Laboratory data

[lab-measured] TlCu5SbS2 (rohaite, calculated from X-ray cell): density = 7.8 g/cm³
[lab-measured] B2O3 (B2O3-I (hexagonal)): density = 2.6 g/cm³
[lab-measured] BaSO4 (baryte): density = 4.5 g/cm³
[lab-measured] AlO(OH) (boehmite): density = 3.1 g/cm³
[lab-measured] IrHo3I3 (P21/m, X-ray density, 293 K): density = 8 g/cm³
[lab-measured] CdEr4S7 (C2/m, monoclinic): density = 6.5 g/cm³
[lab-measured] Ba2SnS4 (α, monoclinic, calculated from lattice parameters): density = 4.2 g/cm³
[lab-measured] Pd4Si (P-1, triclinic, calculated from X-ray cell): density = 11 g/cm³
[lab-measured] TlPdF3 (Pm-3m, perovskite): density = 7.7 g/cm³
[lab-measured] ZrCl4 (P2/c, X-ray density): density = 2.8 g/cm³
[lab-measured] BaTiO3 (ceramic, tetragonal perovskite, X-ray (theoretical) density from measured unit cell volume): density = 6 g/cm³
[lab-measured] Cu2ZnSnS4 (I-4, kesterite): density = 4.6 g/cm³
[lab-measured] Pd0.9286Al0.0345Ru0.0369 (polycrystal, fcc solid solution, annealed): density = 11 g/cm³
[lab-measured] Co2O3 (hexagonal): density = 5.2 g/cm³
[lab-measured] CaZn2(PO4)2(H2O)2 (scholzite): density = 3.1 g/cm³
[lab-measured] Cu(NH3)2(SCN)2 (Pnma): density = 1.9 g/cm³
[lab-measured] NaFe3(SO4)2(OH)6 (natrojarosite): density = 3.2 g/cm³
[lab-measured] PdHg (P4/mmm, potarite, tetragonal, from X-ray cell): density = 15 g/cm³
[lab-measured] PaF4 (C2/c, monoclinic, ZrF4 type): density = 6.4 g/cm³
[lab-measured] Cu2FeSnSe4 (tetragonal): density = 5.6 g/cm³
[lab-measured] Na3Mn4.7Te6 (P-3m1, defective La2O3 type, X-ray density): density = 4.5 g/cm³
[lab-measured] PSBr3 (290 K): density = 2.9 g/cm³
[lab-measured] Ti(HPO4)2(H2O)2 (γ): density = 2.4 g/cm³
[lab-measured] V3Si (Pm-3n, A15): density = 5.7 g/cm³